formula, source, linear thermal expansion coefficient [10⁻⁶/K]
"BAs (F-43m, zincblende)", experimental, 3.6
SiC (1600 K), experimental, 5.65
CdS (300 K), experimental, 4.7
Sm2O3 (373 to 1273 K), experimental, 9.9
"GaN (hexagonal, average over temperature, in the basal plane)", experimental, 5.6
"TaS2 (α, 293 to 1273 K)", experimental, 13.9
RbCl (200 to 300 K), experimental, 32.8
"Co (hexagonal, in the basal plane, 288 to 373 K)", experimental, 12.6
PbTe (513 K), experimental, 19.8
"Si3N4 (ceramic, hot-pressed)", experimental, 3.28
"CsNaCaTh(Si8O20) (tetragonal, along c, 573 K)", experimental, 25.8
NaBr (293 K), experimental, 42.3
W (package metallization), experimental, 4.7
Cu (electrolytic copper conductor wire), experimental, 17
"Mn1.2Cr1.8O4 (spinel, 1073 K)", experimental, 6.8
"Th (fcc, 0.31 wt% oxidation during measurement, 298 to 1100 K)", experimental, 11.7
"Si3N4 (amorphous, film, high-temperature CVD at 900 C)", experimental, 4
"BN (F-43m, zinc blende (c-BN), 700 K)", experimental, 4
"ZrO2 (ceramic, tetragonal, yttria-stabilised (Y-TZP))", experimental, 10
Sb (at STP), experimental, 9
Co (298 K), experimental, 12.1
BaTiO3 (along c), experimental, 6.4
Cr2O3 (1473 K), experimental, 7.38
"HgTe (approximate value, 298 K)", experimental, 5
Cr (273 to 373 K), experimental, 7
KCl (550 K), experimental, 46.8
Al (293 to 373 K), experimental, 23.68
"NdBa0.5Sr0.5Co1.8Cu0.2O5.42 (P4/mmm, ceramic, tetragonal double perovskite, mean, in air, 673 to 873 K)", experimental, 21.63
CuAl (C2/m), experimental, 11.9
"KNO3 (I, along trigonal axis, along [111], 398 K)", experimental, 315
"AgAuCl2(CN)2 (along the cyano-bridged chains, along chain direction)", experimental, -13.7
"AlN (ceramic, purity >99.5%, 293 to 673 K)", experimental, 4.4